Measured properties

| compound | refractive index, lab-measured |
|---|---|
| BaFe4(OH)5(AsO4)3(H2O)5 (at 589 nm, least principal value) | 1.718 |
| CaMgSi2O6 (C2/c, at 589 nm, diopside, middle principal value) | 1.672 |
| BaF2 (at 1050 nm, 300 K) | 1.4683 |
| Mg7Fe2Si4O16F2 (at 589 nm, clinohumite, greatest principal value) | 1.698 |
| SiO2 (at 589 nm, γ-tridymite (low, orthorhombic), greatest principal value) | 1.473 |
| YAlO3 (Pnma, at 589 nm, doped with about 1 at.% Nd, least principal value, 300 K) | 1.93 |
| CsBr (at 750 nm, cubic) | 1.6861 |
| SbSI (typical value, middle principal value) | 3.2 |